Experimental results

Measurements on Na4SnS4 (tetragonal, second modification) yield a unit cell of a = 7.84 Å, c = 6.95 Å.
By experiment, one obtains for Te (hexagonal, 298 K) a unit cell of a = 4.46 Å, c = 5.93 Å.
Measurements on EuI2 (monoclinic EuI2 type) yield a unit cell of a = 7.64 Å, c = 7.88 Å.
Measurements on AmBe13 (Fm-3c, NaZn13 type) yield a unit cell of a = 10.28 Å.
Measurements on Mo0.7Nb0.3Si2 (powder, hexagonal) yield a unit cell of a = 4.67 Å, c = 6.53 Å.
Measurements on NH4PaF6 (orthorhombic) yield a unit cell of a = 5.84 Å, b = 11.9 Å, c = 8.03 Å.
Measurements on WC0.61 (Fm-3m, NaCl-type (B1), 38 at% C, cubic high-temperature phase) yield a unit cell of a = 4.22 Å.
By experiment, one obtains for BaFe2O4 (stuffed tridymite, Pmcn) a unit cell of a = 17.35 Å, b = 9.34 Å, c = 10.88 Å.
Measurements on NaAl(SO4)2 (powder, orthorhombic) yield a unit cell of a = 5.38 Å, b = 12.35 Å, c = 8.46 Å.
Measurements on LiFePO4 (powder, olivine, undoped, carbon-coated) yield a unit cell of a = 10.32 Å, b = 6 Å, c = 4.7 Å.
Measurements on LiNd(SO4)2 (powder, α, monoclinic, unique axis c) yield a unit cell of a = 13.71 Å, b = 7 Å, c = 6.69 Å.
Measurements on TiB2 (P6/mmm, AlB2 type) yield a unit cell of a = 3.03 Å, c = 3.23 Å.